Measured properties

- Nb (4p1/2, for Nb): core-level binding energy (measured) 32.6 eV
- Fe (3p1/2, for Fe): core-level binding energy (measured) 52.7 eV
- YBa2Cu3O7 (powder, 1s, main peak, surface contaminated, for O): core-level binding energy (measured) 529.8 eV
- SiC (powder, C 1s, C-Si component, for C): core-level binding energy (measured) 282.8 eV
- Mo (4p3/2, for Mo): core-level binding energy (measured) 35.5 eV
- Na (2p, for Na): core-level binding energy (measured) 30.5 eV
- Cr (3p3/2, for Cr): core-level binding energy (measured) 42.2 eV
- HB (B 1s, B-H site, hydrogen boride sheets, photon energy 285 eV, for B): core-level binding energy (measured) 189.02 eV
- SnO (film, tetragonal, 3d3/2, for Sn): core-level binding energy (measured) 494.48 eV
- Co (2s, for Co): core-level binding energy (measured) 927 eV
- Ir (4p1/2, for Ir): core-level binding energy (measured) 577.8 eV
- Ga (3s, for Ga): core-level binding energy (measured) 158 eV
- Cr2O3 (α, Cr 2p3/2, C 1s reference at 284.8 eV, for Cr): core-level binding energy (measured) 576.3 eV
- K4Fe(CN)6 (2p3/2, for Fe): core-level binding energy (measured) 709.1 eV
- Re (4p1/2, for Re): core-level binding energy (measured) 517.9 eV
- SiC (film, C 1s, carbon bound to silicon, for C): core-level binding energy (measured) 282.6 eV
- KBr (3p3/2, for Br): core-level binding energy (measured) 182.6 eV
- Pd (3d3/2, for Pd): core-level binding energy (measured) 340.4 eV
- Ti (2p3/2, for Ti): core-level binding energy (measured) 453.6 eV
- Cr2O3 (2p, for Cr): core-level binding energy (measured) 576.9 eV
- Pr (4s, for Pr): core-level binding energy (measured) 305 eV
- GaAs ((100) face, 3d, C 1s at 284.6 eV, for As): core-level binding energy (measured) 40.7 eV
- WO3 (4f7/2, for W): core-level binding energy (measured) 35.2 eV
- Rh2O3 (1s, C 1s set at 284.9 eV, for O): core-level binding energy (measured) 530 eV
- LiOH (O 1s, for O): core-level binding energy (measured) 531.9 eV
- KI (2p3/2, for K): core-level binding energy (measured) 292.6 eV
- LiOH (O 1s, for O): core-level binding energy (measured) 531.5 eV
- Ga2O3 (powder, 2p3/2, C 1s at 284.6 eV, for Ga): core-level binding energy (measured) 1117.8 eV
- Tb (4d, for Tb): core-level binding energy (measured) 150.5 eV
- TiSi2 (Si 2p, for Si): core-level binding energy (measured) 98.8 eV
- Re (5s, for Re): core-level binding energy (measured) 83 eV
- CaO (film, 1s, for O): core-level binding energy (measured) 528.9 eV